Reported measurements

According to lab measurements, HfO2 (first high-pressure orthorhombic phase, to second orthorhombic phase, cotunnite (Pnma), approximate) has a transition pressure of 28 GPa.
In the laboratory, CdTe (NaCl type, to Cmcm structure, continuous transition) shows a transition pressure of 10 GPa.
According to lab measurements, KNO3 (II, to III, 333.2 K) has a transition pressure of 0.23 GPa.
According to lab measurements, Li (Im-3m, bcc, to fcc) has a transition pressure of 7.5 GPa.
In the laboratory, Sc (between two undetermined structures) shows a transition pressure of 140 GPa.
In the laboratory, CdSe (Cmcm, powder, to distorted Cmcm structure) shows a transition pressure of 36 GPa.
In the laboratory, Se (trigonal (Se-I), to Se-II) shows a transition pressure of 14 GPa.
In the laboratory, Si (monoclinic, to hcp, on pressure increase, 298 K) shows a transition pressure of 41.8 GPa.
According to lab measurements, FeTiO3 (ilmenite, to perovskite, 773 K) has a transition pressure of 15.1 GPa.
In the laboratory, NH4Br (solid, 436.6 K) shows a transition pressure of 0.0294 GPa.
In the laboratory, ZrO2 (P21/c, baddeleyite, to orthorhombic Pbcm, approximate) shows a transition pressure of 3.5 GPa.
According to lab measurements, SrTe (Fm-3m, NaCl type, to CsCl type) has a transition pressure of 12 GPa.
According to lab measurements, Zn41Sb59 (amorphous, amorphous semiconductor I, to amorphous semiconductor II) has a transition pressure of 1.8 GPa.
According to lab measurements, ZnSe (ZnS type, to NaCl or NiAs type (coordination 4 to 6)) has a transition pressure of 13.6 GPa.
In the laboratory, RbBr (273 K) shows a transition pressure of 0.495 GPa.
According to lab measurements, Hf (P63/mmc, hcp α, to ω, on compression, 298 K) has a transition pressure of 38 GPa.
In the laboratory, AgNO3 (between modifications III and IV, 373 K) shows a transition pressure of 3.9423 GPa.
In the laboratory, Cs shows a transition pressure of 72 GPa.
According to lab measurements, NaCl has a transition pressure of 30 GPa.
According to lab measurements, Am (Fm-3m, ccp, to low-symmetry phase III) has a transition pressure of 10 GPa.
According to lab measurements, ZnTe (second of two listed transitions) has a transition pressure of 12 GPa.
In the laboratory, Si (P63/mmc, ε (hcp, Mg type), to ζ) shows a transition pressure of 78 GPa.
According to lab measurements, ZnS (ZnS type, to NaCl or NiAs type, coordination 4 to 6) has a transition pressure of 15 GPa.
In the laboratory, Zr (α (hcp), to ω (hexagonal), approximate, static compression) shows a transition pressure of 2 GPa.